Measurements on MgYSi2O5N (pyroxene) yield a monoclinic angle β of 105.6 °.